Reported measurements

Measurements on AlSb (donor, for Se) yield a defect level below the conduction band of 0.16 eV. Measurements on In0.05Ga0.95As (film, electron trap, n-type relaxed MBE layer on GaAs, for extended defects such as dislocations) yield a defect level below the conduction band of 0.56 eV. By experiment, one obtains for Si (nitrogen-related deep level, exact centre not established, for N) a defect level below the conduction band of 0.28 eV. Measurements on InP (deep acceptor, for Fe) yield a defect level below the conduction band of 0.65 eV. Measurements on KI (donor, thermal dissociation energy W from exp(-W/2kT), additively coloured crystal, for F centre) yield a defect level below the conduction band of 1.7 eV. Measurements on C (Fd-3m, diamond, donor, neutral ground level, for N2 pair (A center, nearest-neighbour substitutional nitrogen pair)) yield a defect level below the conduction band of 3.7 eV. Measurements on Ge ((2-/-) transition, n-type, irradiated, for vacancy-P complex) yield a defect level below the conduction band of 0.29 eV. Measurements on GaAs (d4/d3 transition, Gibbs free energy, for Cr, 400 K) yield a defect level below the conduction band of 0.64 eV. Measurements on Si (acceptor, (-/0), for vacancy-phosphorus pair) yield a defect level below the conduction band of 0.43 eV. Measurements on Si (donor, interstitial, for Cr, 298 K) yield a defect level below the conduction band of 0.22 eV. By experiment, one obtains for Si (donor, for P) a defect level below the conduction band of 0.046 eV. Measurements on GaAs (thermal energy, for Cr, 296 K) yield a defect level below the conduction band of 0.66 eV. Measurements on GaAs (electron trap EL2, for As antisite) yield a defect level below the conduction band of 0.86 eV. Measurements on Si (donor, +/0 transition, interstitial boron, negative-U, for B interstitial) yield a defect level below the conduction band of 0.13 eV. Measurements on Si (acceptor, interstitial Mn, for Mn) yield a defect level below the conduction band of 0.12 eV. Measurements on SiC (P63mc, 6H, donor, second of three inequivalent sites, for N) yield a defect level below the conduction band of 0.14 eV.